Cu15Si4 (cubic) | measured | density 7.78 g/cm³